{"formula": "GaAs (at 619.75 nm, 298 K)", "source": "measured", "refractive index": 3.878}
{"formula": "Mg3Si2O5(OH)4 (Cm, at 589 nm, antigorite, middle principal value)", "source": "measured", "refractive index": 1.57}
{"formula": "TiO2 (P42/mnm, at 589 nm, rutile, least principal value)", "source": "measured", "refractive index": 2.61}
{"formula": "K2Mg(SO4)2(H2O)4 (at 589 nm, leonite, greatest principal value)", "source": "measured", "refractive index": 1.486}
{"formula": "FeWO4 (at 589 nm, middle principal value)", "source": "measured", "refractive index": 2.305}
{"formula": "Eu2O3 (film, at 700 nm, substrate at 350 C)", "source": "measured", "refractive index": 1.88}
{"formula": "PbTe (n_infinity, electronic long-wavelength limit)", "source": "measured", "refractive index": 5.67}
{"formula": "Tl2Mn(SO4)2(H2O)6 (P21/c, at 670.8 nm, schönite type, middle principal value, 298 K)", "source": "measured", "refractive index": 1.5954}